## AlF(OH)2 (zharchikhite)
Experimental results
unit cell: a = 5.164 Å, b = 7.843 Å, c = 5.179 Å

## LuS (cubic)
Experimental results
unit cell: a = 5.323 Å

## HI (face-centred tetragonal, face-centred tetragonal cell, 125 K)
Experimental results
unit cell: a = 6.19 Å

## CO2 (Pa-3, pyrite type)
Experimental results
unit cell: a = 5.63 Å